Experimental results

Ti (α, 298 K) by measurement -> standard entropy 30.63 J/(mol K)
Cs2CrO4 (298 K) by measurement -> standard entropy 228.6 J/(mol K)